| Compound | Bandgap (eV) |
|---|---|
| Co2O3 | 1.8 |
| Co2Ge | 0 |